In the laboratory, Cs2S2O8 (monoclinic) shows a unit cell of a = 8.13 Å, b = 8.33 Å, c = 6.46 Å.